TaGe0.5Si1.5 is a metallic conductor, and has no forbidden gap. The conduction band of Ca2Si lies 0.9 eV above its valence band. YbCu2Si2 is a metal (E_g = 0 eV). CrSi2 has a forbidden gap of 0.35 eV. Consider CuBaSiTe3, which has a forbidden gap of approximately 1.65 eV. UPt2Si2 is a metal, with no forbidden gap.